Measured properties

According to lab measurements, Au (film, film much thicker than mean free path, Hall, 298 K) has an electron mobility of 18 cm²/(V s). In the laboratory, Cd0.8Zn0.2Te (undoped, high-pressure Bridgman, drift, 298 K) shows an electron mobility of 1350 cm²/(V s). According to lab measurements, Si (1e+17 carriers per cm³, n-type, low field) has an electron mobility of 800 cm²/(V s). According to lab measurements, ZnS (F-43m, zinc blende, heavily doped with Al or I, 1-10 ohm cm, Hall, 300 K) has an electron mobility of 140 cm²/(V s). In the laboratory, AlAs (F-43m, 1e+19 carriers per cm³, zincblende, 300 K) shows an electron mobility of 50 cm²/(V s). According to lab measurements, CoSb3 (1.3e+19 carriers per cm³, skutterudite, Ni-doped, n-type, Hall, 298 K) has an electron mobility of 110 cm²/(V s). According to lab measurements, SiC (F-43m, film, 8e+14 carriers per cm³, 3C, undoped n-type CVD epilayer on Si(100), Hall, 298 K) has an electron mobility of 326 cm²/(V s). According to lab measurements, InP (8.2e+14 carriers per cm³, n-type, Fe-doped, partly compensated, LEC-grown, Hall, 77 K) has an electron mobility of 16889 cm²/(V s). According to lab measurements, ZnO (purest available material, drift, 300 K) has an electron mobility of 200 cm²/(V s). According to lab measurements, SiC (P63mc, 4H, 298 K) has an electron mobility of 800 cm²/(V s). According to lab measurements, GaAs (film, 4.2e+15 carriers per cm³, n-type epitaxial layer, no NH3 added) has an electron mobility of 5200 cm²/(V s). According to lab measurements, CuInTe2 (I-42d, 1.1e+17 carriers per cm³, chalcopyrite, n-type, annealed in In, Hall, 300 K) has an electron mobility of 189.2 cm²/(V s). In the laboratory, In2O3 (film, 1.2e+21 carriers per cm³, Sn-doped (ITO), nonirradiated, deposited at 400 C, Hall) shows an electron mobility of 45 cm²/(V s). According to lab measurements, Ga0.47In0.53As (film, undoped n-type, MBE-grown on InP, highest reported, Hall, 77 K) has an electron mobility of 40000 cm²/(V s). According to lab measurements, InSb (n-type, compensated, ND-NA = 1.9e14 cm-3, 30 K) has an electron mobility of 480000 cm²/(V s). In the laboratory, CuIn3Se5 (film, 7e+17 carriers per cm³, n-type, contains about 3 at.% Na) shows an electron mobility of 3.4 cm²/(V s). According to lab measurements, GaAs (highest-quality undoped, 300 K) has an electron mobility of 8500 cm²/(V s). In the laboratory, Ga2O3 (film, 1.8e+17 carriers per cm³, β, n-type, Si-doped homoepitaxial layer, 298 K) shows an electron mobility of 111 cm²/(V s). According to lab measurements, SiC (P63mc, 9e+17 carriers per cm³, 6H, n-type, sublimation-grown bulk) has an electron mobility of 105 cm²/(V s). In the laboratory, CdSe (intrinsic, low impurity concentration, 500 K) shows an electron mobility of 350 cm²/(V s). In the laboratory, Au (bulk metal, Hall, 298 K) shows an electron mobility of 29.7 cm²/(V s). According to lab measurements, GaAs (highest reported, 300 K) has an electron mobility of 8500 cm²/(V s). In the laboratory, GaP (1e+18 carriers per cm³, approximate, 300 K) shows an electron mobility of 100 cm²/(V s). In the laboratory, ZnO (P63mc, film, wurtzite, n-type, polycrystalline film annealed in O2 at 500 C, Hall) shows an electron mobility of 11 cm²/(V s). According to lab measurements, Ga2O3 (C2/m, film, 8e+15 carriers per cm³, β, Si-doped, MOCVD homoepitaxial (010) film, Hall, 298 K) has an electron mobility of 194 cm²/(V s). In the laboratory, Si (intrinsic, 300 K) shows an electron mobility of 1417 cm²/(V s). According to lab measurements, HgTe has an electron mobility of 23000 cm²/(V s). In the laboratory, Si (majority carrier, lightly doped, 300 K) shows an electron mobility of 1400 cm²/(V s). In the laboratory, Ga2O3 (R-3c, film, α (corundum), Sn-doped n-type, heteroepitaxial on sapphire with buffer layer) shows an electron mobility of 24 cm²/(V s). In the laboratory, Ge (300 K) shows an electron mobility of 4400 cm²/(V s). According to lab measurements, CdS0.64Te0.36 (film, 8.5e+16 carriers per cm³, n-type, co-sputtered film, Hall) has an electron mobility of 1.09 cm²/(V s). In the laboratory, Ga2O3 (film, 1e+18 carriers per cm³, β, Si-doped, HVPE-grown) shows an electron mobility of 88 cm²/(V s).